KMnF3 (perovskite) by measurement -> melting point 1308 K
CaFCl (incongruent, decomposes to solid CaF2 and liquid) by measurement -> melting point 1010 K
Ne (solid, triple point) by measurement -> melting point 24.6 K
As2Te3 by measurement -> melting point 654 K
BaWO4 (I41/a, scheelite) by measurement -> melting point 1748 K
Sm3Ga5O12 by measurement -> melting point 1893 K
CdI2 (layer) by measurement -> melting point 660 K
H2 (solid, normal hydrogen, at triple point pressure) by measurement -> melting point 13.94 K
Rb (Im-3m, A2 (bcc)) by measurement -> melting point 312.65 K
Ba (γ) by measurement -> melting point 1000 K
CuFeO2 by measurement -> melting point 1470 K
F2 (solid, triple point) by measurement -> melting point 53.53 K
NbC by measurement -> melting point 3670 K
Ba3(PO4)2 (trigonal) by measurement -> melting point 1878 K
LaF3 (α) by measurement -> melting point 1766 K
(SiOBr2)4 by measurement -> melting point 396.6 K
BaCd(PO3)4 by measurement -> melting point 1089 K
K2S (Fm-3m, antifluorite) by measurement -> melting point 1221 K
Ti3O5 by measurement -> melting point 2047 K
TlBr by measurement -> melting point 732 K
Se (monoclinic, metastable form) by measurement -> melting point 413 K
U (γ (bcc)) by measurement -> melting point 1407 K
CdS (P63mc, wurtzite) by measurement -> melting point 1750 K
Pr (cubic) by measurement -> melting point 1204 K